Laboratory data

By experiment, one obtains for AlAs (with GaAs) a size of the valence band offset of 0.5 eV.

By experiment, one obtains for ZnSe (with Ge) a size of the valence band offset of 1.52 eV.

By experiment, one obtains for Ga2O3 (film, thermally oxidised, with GaN, GaN's edge is higher) a size of the valence band offset of 1.4 eV.

By experiment, one obtains for Al2O3 (film, ALD Al2O3 on PLD film, type I, with (Al0.65Ga0.35)2O3, (Al0.65Ga0.35)2O3's edge is higher) a size of the valence band offset of 0.33 eV.

Measurements on Al2O3 (film, with GaAs, GaAs's edge is higher) yield a size of the valence band offset of 3.67 eV.

Measurements on Al2O3 (ZnO is Al-doped, with ZnO) yield a size of the valence band offset of 0 eV.

Measurements on SiO2 (amorphous, film, with Si) yield a size of the valence band offset of 4.6 eV.

By experiment, one obtains for Si3N4 (film, C is epitaxial graphene on 6H-SiC, with C, C's edge is higher) a size of the valence band offset of 2.7 eV.

By experiment, one obtains for Al2O3 (film, ALD Al2O3, with Al0.25Ga0.75N) a size of the valence band offset of 1.2 eV.

Measurements on MgO (n-type GaAs, with GaAs, GaAs's edge is higher) yield a size of the valence band offset of 4.2 eV.

Measurements on InP (with Ga0.47In0.53As) yield a size of the valence band offset of 0.32 eV.

By experiment, one obtains for ZnSe (with GaAs, GaAs's edge is higher) a size of the valence band offset of 1.03 eV.